Laboratory data

## GdFeO3 (powder, perovskite, relative to alpha-Fe at room temperature; mechanosynthesised by 12 h ball-milling, unannealed mixture, for Fe, 85 K)
Lab-measured results
isomer shift: 0.5 mm/s

## Fe2.5Cr0.5Al0.5Si0.5 (relative to alpha-Fe; Fe with 7 Fe nearest neighbours (disorder component), for Fe, 298 K)
Lab-measured results
isomer shift: 0.026 mm/s

## BaFe12O19 (P63/mmc, polycrystal, M-type hexaferrite (magnetoplumbite), 4f1 site, alpha-Fe calibration, for Fe, 298 K)
Lab-measured results
isomer shift: 0.25 mm/s

## Lu2Fe14B (8j1 site, vs 57Co in Pd source, for Fe, 298 K)
Lab-measured results
isomer shift: -0.26 mm/s